In the laboratory, Cu (at 413 nm, 300 K) shows a reflectance of 51 %. In the laboratory, NiTeSe (at 650 nm, kitkaite, along c) shows a reflectance of 60 %.